Experiments find that CsAlSi2O6 (pollucite, 298 to 1273 K) has a linear thermal expansion coefficient of 4.5 10⁻⁶/K.

Experiments find that Co (Fm-3m, polycrystal, β (fcc), 800 K) has a linear thermal expansion coefficient of 14.9 10⁻⁶/K.

Experiments find that KZr2P3O12 (ceramic, NASICON (NZP) type, sintered, microcracked, not fully dense) has a linear thermal expansion coefficient of 1 10⁻⁶/K.

Experiment gives ThO2 (200 to 273 K) a linear thermal expansion coefficient of 6.47 10⁻⁶/K.

Experiments find that GaP (298 K) has a linear thermal expansion coefficient of 4.5 10⁻⁶/K.

Experiment gives SiC (F-43m, cubic (β), 100 K) a linear thermal expansion coefficient of 0.3 10⁻⁶/K.

Experiments find that Ga (298 K) has a linear thermal expansion coefficient of 18 10⁻⁶/K.

Experiment gives Ir0.748Os0.252 (polycrystal, 443 K) a linear thermal expansion coefficient of 6.34 10⁻⁶/K.

Experiment gives Si (Fd-3m, diamond cubic, 800 K) a linear thermal expansion coefficient of 4.151 10⁻⁶/K.

Experiment gives Pb (Fm-3m, fcc, 290 to 373 K) a linear thermal expansion coefficient of 29.3 10⁻⁶/K.

Experiment gives BeO (ceramic) a linear thermal expansion coefficient of 7.8 10⁻⁶/K.

Experiment gives Sr0.75Y0.25Co0.5Mn0.5O3 (oxygen content 3-delta, 473 to 873 K) a linear thermal expansion coefficient of 13.3 10⁻⁶/K.

Experiment gives Li (polycrystal, 270 K) a linear thermal expansion coefficient of 45.7 10⁻⁶/K.

Experiments find that Cr2O3 (273 to 1473 K) has a linear thermal expansion coefficient of 7.4 10⁻⁶/K.

Experiment gives CuI (F-43m, zincblende) a linear thermal expansion coefficient of 23 10⁻⁶/K.

Experiment gives Sm (polycrystal, Sm-type, 298 K) a linear thermal expansion coefficient of 12.7 10⁻⁶/K.

Experiment gives Al2O3 (ceramic, 99.5% pure, 293 to 473 K) a linear thermal expansion coefficient of 6.7 10⁻⁶/K.

Experiment gives ZnS a linear thermal expansion coefficient of 6.7 10⁻⁶/K.

Experiment gives Al4.78Si1.22O9.61 (mullite, along a, 573 to 1273 K) a linear thermal expansion coefficient of 4.5 10⁻⁶/K.

Experiment gives ZrW1.7Mo0.3O8 (cubic, intrinsic (lattice) value, 298 to 973 K) a linear thermal expansion coefficient of -6.61 10⁻⁶/K.

Experiment gives W (600 K) a linear thermal expansion coefficient of 4.7 10⁻⁶/K.

Experiment gives La3Ga5.5Ta0.5O14 (langasite type, along c) a linear thermal expansion coefficient of 3.83 10⁻⁶/K.

Experiments find that Eu2O3 (ceramic, hot-pressed, 95% dense, probably monoclinic, 303 to 1073 K) has a linear thermal expansion coefficient of 10.5 10⁻⁶/K.

Experiments find that BeO (ceramic, 298 to 373 K) has a linear thermal expansion coefficient of 5.5 10⁻⁶/K.

Experiment gives Mg (room temperature or 0-100 C mean) a linear thermal expansion coefficient of 26.1 10⁻⁶/K.

Experiments find that TaSi2 (hexagonal, 273 to 1273 K) has a linear thermal expansion coefficient of 9 10⁻⁶/K.

Experiment gives BaFeSn(PO4)3 (powder, NZP type, along a, 298 to 1073 K) a linear thermal expansion coefficient of 23.57 10⁻⁶/K.

Experiments find that Sn (273 K) has a linear thermal expansion coefficient of 19.9 10⁻⁶/K.

Experiment gives BaBiB11O19 (polycrystal, crystallized glass sample) a linear thermal expansion coefficient of 4.9 10⁻⁶/K.

Experiments find that Si (100 K) has a linear thermal expansion coefficient of -0.34 10⁻⁶/K.

Experiments find that Cu (polycrystal, commercially pure C1100, 293 to 473 K) has a linear thermal expansion coefficient of 17.3 10⁻⁶/K.

Experiment gives W (annealed, mean over range, 293 to 1273 K) a linear thermal expansion coefficient of 5.2 10⁻⁶/K.